Values from experiment

[measured] TlI (298 K): formation enthalpy = -29.7 kcal/mol
[measured] Mn4N (298 K): formation enthalpy = -30.75 kcal/mol